Reported measurements

## BaTiO3 (P4mm, tetragonal, constant stress, [111]-poled engineered domains, 15 um domain size, along [111])
Measured results
static permittivity: 2190

## CaSO4 (anhydrite, along b)
Measured results
static permittivity: 5.7

## BaTiO3 (ceramic, poled)
Measured results
static permittivity: 1200

## Mg2SiO4 (forsterite, at 1 MHz, along a, 293 K)
Measured results
static permittivity: 7

## TiO2 (at 1 MHz)
Measured results
static permittivity: 85

## CdS (along a)
Measured results
static permittivity: 9.3

## K0.47Na0.53NbO3 (free (constant stress), poled along pseudocubic [001], along a)
Measured results
static permittivity: 2190

## Al2O3 (R-3c, film, α, polycrystalline film, aerosol-deposited at room temperature)
Measured results
static permittivity: 9.8

## PbYb0.3Nb0.3Ti0.4O3 (film, perovskite, epitaxial (111) film, along [111])
Measured results
static permittivity: 1300

## BeO (ceramic, at 1 MHz)
Measured results
static permittivity: 7

## GaAs (semi-insulating)
Measured results
static permittivity: 13

## SiC
Measured results
static permittivity: 9.8

## KH2AsO4 (unclamped, along c)
Measured results
static permittivity: 21

## BeO (ceramic, 99% beryllia, at 1 MHz, 773 K)
Measured results
static permittivity: 6.9

## SrTiO3 (Pm-3m, cubic perovskite, bulk, 298 K)
Measured results
static permittivity: 300

## Si (at 300 GHz)
Measured results
static permittivity: 12

## Cs2Pd3S4 (C2/m, approximate value)
Measured results
static permittivity: 8

## Bi0.5Na0.5TiO3 (film, perovskite, at 100 kHz, sol-gel polycrystalline film)
Measured results
static permittivity: 504

## CaTi0.6Mg0.1333Nb0.2667O3 (ceramic, microwave frequency)
Measured results
static permittivity: 63

## LiNbO3 (clamped, congruent, 0.625 mol% ZrO2, along c, 298 K)
Measured results
static permittivity: 30

## BeO (ceramic, 99% BeO, at 1 MHz, 298 K)
Measured results
static permittivity: 6.8

## Ba(Y0.5Nb0.5)O3 (ceramic, microwave frequency)
Measured results
static permittivity: 37

## RbMnF3 (from infrared reflection analysis, 300 K)
Measured results
static permittivity: 9

## Ca2B6O11(H2O)5 (colemanite, eps11 component, at 1 kHz, along a, 293 K)
Measured results
static permittivity: 20

## Y2O3 (film, thin-film dielectric in electroluminescent devices)
Measured results
static permittivity: 11

## AlAs (zincblende, 298 K)
Measured results
static permittivity: 10

## Mg3(VO4)2 (ceramic, microwave frequency, sintered at 950 C)
Measured results
static permittivity: 7.9

## Pb0.6Ca0.4(Fe0.5Nb0.5)0.95Sn0.05O3 (ceramic, at microwave (GHz) frequency)
Measured results
static permittivity: 139

## Pb(Mg0.2333Nb0.4667Ti0.3)O3 (clamped (constant strain), eps33)
Measured results
static permittivity: 1000

## GaAs0.55Sb0.45 (film, 77 K)
Measured results
static permittivity: 13

## SiO2 (α, 298 K)
Measured results
static permittivity: 4.6

## BaTiO3 (AC field extrapolated to 0 kV/cm, 293 K)
Measured results
static permittivity: 1800